{"formula": "SiO2 (amorphous, film, approximate, unannealed Al-polysilicon gate on Si, 298 K)", "source": "measured", "breakdown field [MV/cm]": 10}
{"formula": "Si3N4 (amorphous, film, typical passivation layer)", "source": "measured", "breakdown field [MV/cm]": 10}
{"formula": "Ta2O5 (film, anodic film)", "source": "measured", "breakdown field [MV/cm]": 6}
{"formula": "SiO0.71N0.82 (amorphous, film)", "source": "measured", "breakdown field [MV/cm]": 10}
{"formula": "SiC (P63mc, 6H, avalanche breakdown, along c)", "source": "measured", "breakdown field [MV/cm]": 5.5}
{"formula": "SiC", "source": "measured", "breakdown field [MV/cm]": 2.4}
{"formula": "GaN (hexagonal, 298 K)", "source": "measured", "breakdown field [MV/cm]": 3}
{"formula": "Si3N4 (amorphous, film, CVD)", "source": "measured", "breakdown field [MV/cm]": 10}
{"formula": "Al2O3 (ceramic, 99.5% alumina)", "source": "measured", "breakdown field [MV/cm]": 0.1}
{"formula": "SiC (4H, along a)", "source": "measured", "breakdown field [MV/cm]": 2}
{"formula": "NaI (d.c., 298 K)", "source": "measured", "breakdown field [MV/cm]": 0.69}
{"formula": "Ga2O3 (film, as-grown 80 nm photoelectrochemical oxide on n-GaN, forward bias, not annealed or densified, 298 K)", "source": "measured", "breakdown field [MV/cm]": 2.8}
{"formula": "Si (doping 1e17 cm-3)", "source": "measured", "breakdown field [MV/cm]": 0.3}
{"formula": "GaAs (F-43m, zincblende, approximate value, 300 K)", "source": "measured", "breakdown field [MV/cm]": 0.4}
{"formula": "Si (1e+13 carriers per cm³, critical junction field, lightly doped side of p-n junction)", "source": "measured", "breakdown field [MV/cm]": 0.1}
{"formula": "SiC (3C, doping 1e17 cm-3)", "source": "measured", "breakdown field [MV/cm]": 1.8}
{"formula": "SiC (P63mc, 4H, along c, 298 K)", "source": "measured", "breakdown field [MV/cm]": 2.2}
{"formula": "SiO2 (amorphous, film, photo-CVD film on undoped InP)", "source": "measured", "breakdown field [MV/cm]": 6}
{"formula": "SiC (4H, at doping of 1e17 cm-3, 298 K)", "source": "measured", "breakdown field [MV/cm]": 3}
{"formula": "BN (hexagonal, along c)", "source": "measured", "breakdown field [MV/cm]": 12}
{"formula": "GaP", "source": "measured", "breakdown field [MV/cm]": 0.7}
{"formula": "SiO2 (amorphous, film, dry thermal oxide)", "source": "measured", "breakdown field [MV/cm]": 11}
{"formula": "BaTiO3 (298 K)", "source": "measured", "breakdown field [MV/cm]": 0.075}
{"formula": "Hf0.5Zr0.5O2 (film, 20.5 nm thick, TaN electrodes)", "source": "measured", "breakdown field [MV/cm]": 2.9}